BaO (Fm-3m, rock salt, X-ray density, 296 K) | experimental | density 6 g/cm³
SmSF (P4/nmm, tetragonal PbFCl type) | experimental | density 6.5 g/cm³
Pb8O2Zn(OH)6(S2O3)4(H2O)2 (hydroredmondite, monoclinic, calculated from X-ray cell) | experimental | density 5.1 g/cm³
Y2Ni17 (from lattice constants) | experimental | density 8.1 g/cm³
PdHg (P4/mmm, potarite) | experimental | density 15 g/cm³
InAs (F-43m, sphalerite) | experimental | density 5.7 g/cm³
Al2O3 (polycrystal, α, fibre, over 99 wt% Al2O3, manufacturer data) | experimental | density 3.9 g/cm³
Co(NO3)2(H2O)6 | experimental | density 1.9 g/cm³
La2O2S (hexagonal) | experimental | density 5.8 g/cm³
FeCl2(H2O)4 (293 K) | experimental | density 1.9 g/cm³
Fe3Si | experimental | density 7.2 g/cm³
Na (initial density of shock-compression samples) | experimental | density 0.97 g/cm³
BP (F-43m, sphalerite, low-temperature) | experimental | density 2.9 g/cm³
Mg (polycrystal, extruded at 350 C) | experimental | density 1.7 g/cm³
In2Se3 (300 K) | experimental | density 5.7 g/cm³
PuF4 | experimental | density 7 g/cm³